Measured properties

| formula | superconducting temperature [K], experimental |
|---|---|
| Fe1.01Se (β, approximate, ambient pressure) | 9 |
| Sb2Te3 (C2/m, polycrystal, monoclinic C2/m, metastable phase quenched from high pressure and temperature) | 2 |
| Ge3Te4 | 1.8 |
| Ba2YCu3O7 (Pmmm, orthorhombic defect perovskite, approximate) | 93 |
| TaRhP (Pnma, C37 (Co2Si type)) | 4.41 |
| Be (pure crystalline metal) | 0.026 |
| MoRe3 (I-43m, A12 (chi phase)) | 9.89 |
| Nb0.9Pt0.1 | 2.5 |